Laboratory data

Researchers measured (Ba0.7Sr0.3)0.995Nd0.005Ti0.99Mn0.01O3 (P4mm, ceramic, tetragonal perovskite) and found that its unit cell is a = 3.971 Å, c = 3.971 Å.

Researchers measured TaAs2 (NbAs2 type) and found that its unit cell is a = 9.331 Å, b = 3.383 Å, c = 7.752 Å.

When BaBiO3 (Fm-3m, powder, cubic double perovskite, 900 K) is measured, the unit cell is a = 8.768 Å.

When NaAl(AsO4)F (durangite) is measured, the unit cell is a = 6.54 Å, b = 8.48 Å, c = 7.31 Å.

Researchers measured Li (P63/mmc, α, hcp, low-temperature phase) and found that its unit cell is a = 3.111 Å.

When NaCa2Al5Si5O20(H2O)6 (thomsonite) is measured, the unit cell is a = 13.1 Å, b = 13.1 Å, c = 13.2 Å.

Researchers measured Te (hexagonal) and found that its unit cell is a = 4.45 Å, c = 5.91 Å.

When Lu2Fe14B (P42/mnm, 298 K) is measured, the unit cell is a = 8.71 Å.